Values from experiment

composition & method & melting point [K] \\
\hline
WC & experiment & 3160 \\
Ne (solid, triple point, isotope 20Ne) & experiment & 25 \\
KSCN & experiment & 446 \\
MgTe (P63mc, β, wurtzite) & experiment & 1360 \\
Po (I) & experiment & 527 \\
YZn & experiment & 1380 \\
YbB66 (uncertainty 100 K) & experiment & 2420 \\
Sn (β-Sn, tetragonal) & experiment & 505 \\
CsBr & experiment & 905 \\
Bi2S3 & experiment & 1020 \\
InTe & experiment & 965 \\
H2 (solid, normal hydrogen) & experiment & 14 \\
F2 (solid, triple point) & experiment & 54 \\
Cs11O3 & experiment & 326 \\
Al2Te3 (P63mc, hexagonal) & experiment & 1170 \\
NaCl & experiment & 1070 \\
Be (approximate) & experiment & 1590 \\
InAs & experiment & 1220 \\
CsBr & experiment & 909 \\
Hf & experiment & 2490 \\
TaN (hexagonal, uncertain owing to nitrogen loss) & experiment & 3370 \\
Pt (Fm-3m, fcc) & experiment & 2050 \\
GaSe (congruent) & experiment & 1210 \\
Cd (hcp) & experiment & 594 \\
LiIO3 (tetragonal) & experiment & 723 \\
CdRbP3O9 & experiment & 1020 \\
Sc (Im-3m, β, body-centered cubic) & experiment & 1810 \\
HCl (solid) & experiment & 159 \\
Dy (Im-3m, β, bcc) & experiment & 1680 \\
Ti (99.8-99.9% pure) & experiment & 1940 \\
Pr & experiment & 1200 \\
Ta (commercially pure) & experiment & 3270 \\